Ga3Zr is a metallic conductor, and has no band gap. The band gap of Zr3Al is 0 eV, as it is metallic.